As measured, GeTe (300 K) is found to have a hole mobility of 130 cm²/(V s).

As measured, GaN (F-43m, film, 1e+16 carriers per cm³, zincblende, nominally undoped, p-type, Hall, 298 K) is found to have a hole mobility of 283 cm²/(V s).

As measured, SnTe (5e+19 carriers per cm³, p-type ingot, 0.13 vol% excess Sn inclusions, Hall, 300 K) is found to have a hole mobility of 850 cm²/(V s).

As measured, CuInSe2 (1e+18 carriers per cm³, p-type, annealed under maximum Se) is found to have a hole mobility of 10 cm²/(V s).

PbSe (Fm-3m, halite, high purity, 300 K) was studied experimentally, and its hole mobility equals 1500 cm²/(V s).

SiC (P63mc, film, 5.5e+16 carriers per cm³, 4H, p-type, Al-doped epilayer) was studied experimentally, and its hole mobility equals 100 cm²/(V s).

As measured, GaN (film, 2e+16 carriers per cm³, p-type, Mg-diffused at 800 C, 298 K) is found to have a hole mobility of 12 cm²/(V s).

InAs0.9Sb0.1 (film, 1e+18 carriers per cm³, p-type, MBE layer on semi-insulating GaAs, Hall) was studied experimentally, and its hole mobility equals 300 cm²/(V s).

MnO (drift, 298 K) was studied experimentally, and its hole mobility equals 3e-05 cm²/(V s).

As measured, InP (very lightly doped limit, 300 K) is found to have a hole mobility of 150 cm²/(V s).

Hg0.79Cd0.21Te (1.5e+16 carriers per cm³, p-type, vacancy doped, bulk, as-grown, Hall, 77 K) was studied experimentally, and its hole mobility equals 580 cm²/(V s).

S (orthorhombic, approximate value) was studied experimentally, and its hole mobility equals 10 cm²/(V s).